Experiment gives Ge (for As, 853 to 923 K) a diffusion prefactor D0 of 1.503 cm²/s. Experiments find that Cu (Fm-3m, fcc, self-diffusion, for Cu) has a diffusion prefactor D0 of 0.2 cm²/s. Experiment gives Fe (polycrystal, α, paramagnetic, for Sn, 1073 to 1183 K) a diffusion prefactor D0 of 2.4 cm²/s. Experiments find that Ni (dilute solute, chemical diffusion, for Mn) has a diffusion prefactor D0 of 7.5 cm²/s. Experiments find that Fe (Im-3m, δ, for Fe, 1686 to 1780 K) has a diffusion prefactor D0 of 1.9 cm²/s. Experiment gives V (dilute limit, for T) a diffusion prefactor D0 of 0.00056 cm²/s. Experiments find that Hf (for Hf, 2070 to 2300 K) has a diffusion prefactor D0 of 0.0012 cm²/s. Experiments find that GaAs (for Ag, 700 to 1250 K) has a diffusion prefactor D0 of 0.0004 cm²/s. Experiment gives Si (neutral-vacancy component of diffusivity, for Ga) a diffusion prefactor D0 of 0.374 cm²/s. Experiments find that Si (interstitial, for Zn, 1373 to 1573 K) has a diffusion prefactor D0 of 3e-06 cm²/s. Experiment gives SiO2 (amorphous, isotope 22Ne, for Ne, 673 to 1473 K) a diffusion prefactor D0 of 0.000208 cm²/s. Experiments find that Ti (polycrystal, β, for Ni, 1198 to 1873 K) has a diffusion prefactor D0 of 0.0092 cm²/s.